Values from experiment

By experiment, one obtains for WOCl4 a melting point of 209.5 °C.
Measurements on RhSb2 (incongruent (peritectic)) yield a melting point of 1100 °C.
Measurements on CsI yield a melting point of 640 °C.
Measurements on TiC yield a melting point of 3065 °C.
By experiment, one obtains for Mg2TiO4 a melting point of 1732 °C.
Measurements on FeSb2 (incongruent) yield a melting point of 735 °C.
By experiment, one obtains for CdCe2S4 (I-43d, Th3P4 type, congruent) a melting point of 1630 °C.
By experiment, one obtains for Cr2O3 a melting point of 2266 °C.
Measurements on BaB2O4 (congruent) yield a melting point of 1105 °C.
Measurements on Rh (fcc) yield a melting point of 1964 °C.
Measurements on NH4Rh(SO4)2(H2O)12 yield a melting point of 102 °C.
Measurements on K3TiCl6 (congruent) yield a melting point of 762 °C.